Reported measurements

When NbN (film, from relaxation rate using literature mean-square phonon frequency, 298 K) is measured, the electron–phonon coupling constant is 0.95.

Researchers measured Al (from Tc and Debye temperature, mu* = 0.1, McMillan) and found that its electron–phonon coupling constant is 0.38.

When NbC0.97 (Fm-3m, B1, disordered, McMillan) is measured, the electron–phonon coupling constant is 0.67.

When Bi (amorphous) is measured, the electron–phonon coupling constant is 2.2.

When La0.75Y0.25 (P63/mmc, dhcp, from Tc and Debye temperature with mu* = 0.17, McMillan) is measured, the electron–phonon coupling constant is 0.67.

When Pb (approximate) is measured, the electron–phonon coupling constant is 1.55.

When C4KHg (from measured Tc and Debye temperature, Coulomb pseudopotential 0.1 assumed, McMillan) is measured, the electron–phonon coupling constant is 0.38.

Researchers measured Pb0.45Bi0.55 (amorphous, film, quench-condensed near 4.2 K, tunnelling) and found that its electron–phonon coupling constant is 2.59.

When Cu (average over Fermi surface) is measured, the electron–phonon coupling constant is 0.16.

When Nb (film, from electron relaxation time, Debye phonon spectrum assumed, 298 K) is measured, the electron–phonon coupling constant is 1.16.

Researchers measured LaRhSi3 and found that its electron–phonon coupling constant is 0.5.

When Al (approximate) is measured, the electron–phonon coupling constant is 0.4.

When Zr (P63/mmc, hcp) is measured, the electron–phonon coupling constant is 0.41.

Researchers measured Nb75Ge25 (amorphous, Coulomb pseudopotential taken as 0.13, McMillan) and found that its electron–phonon coupling constant is 0.63.

Researchers measured Ti (empirical, from tunnelling, Tc and specific heat) and found that its electron–phonon coupling constant is 0.38.

When Sb2Tl7 (tunnelling) is measured, the electron–phonon coupling constant is 1.43.

When Ca12Al14O32 (C12A7 electride, McMillan) is measured, the electron–phonon coupling constant is 0.45.

Researchers measured Re and found that its electron–phonon coupling constant is 0.37.

Researchers measured Mo0.6Re0.4 (bcc, from Tc and Debye temperature, mu* = 0.13 assumed, McMillan) and found that its electron–phonon coupling constant is 0.86.

When V (film, from electron relaxation time, Debye phonon spectrum assumed, 298 K) is measured, the electron–phonon coupling constant is 0.8.

Researchers measured Ga (β, tunnelling) and found that its electron–phonon coupling constant is 0.97.

When K (empirical, from tunnelling, Tc and specific heat) is measured, the electron–phonon coupling constant is 0.13.

Researchers measured Nb (without spin-fluctuation correction, tunnelling) and found that its electron–phonon coupling constant is 1.04.

Researchers measured Ag0.76Al0.24 and found that its electron–phonon coupling constant is 0.285.